{"formula": "TlSbTe2 (R-3m, CsCl2I type)", "source": "measured", "unit cell": "a = 4.425 Å, c = 23.302 Å"}
{"formula": "Ti0.38Al0.62N (Fm-3m, film, NaCl type, sputtered coating)", "source": "measured", "unit cell": "a = 4.17 Å"}
{"formula": "NaAlSi3O8 (albite, triclinic, C-centred cell, Na-exchanged synthetic feldspar, gamma 90.03 deg, about 1 wt% Or)", "source": "measured", "unit cell": "a = 8.152 Å, b = 12.871 Å, c = 7.116 Å"}
{"formula": "Tb0.22La0.78Sc3(BO3)4 (R32, powder, huntite, flux-grown crystal, composition by XRF at crystal centre (edge slightly Tb-richer))", "source": "measured", "unit cell": "a = 9.803 Å, c = 7.96 Å"}
{"formula": "HoNi4Au (F-43m, powder, MgSnCu4 type)", "source": "measured", "unit cell": "a = 6.999 Å"}
{"formula": "Zn(H2PO4)2(H2O)2", "source": "measured", "unit cell": "a = 7.266 Å, b = 9.901 Å, c = 5.332 Å"}
{"formula": "Th3N4 (β, monoclinic, metastable phase)", "source": "measured", "unit cell": "a = 6.952 Å, b = 3.83 Å, c = 6.206 Å"}
{"formula": "Mn0.88Ti0.07Se (α-MnSe type, Ti solubility limit at 1150 C, cation vacancies)", "source": "measured", "unit cell": "a = 5.456 Å"}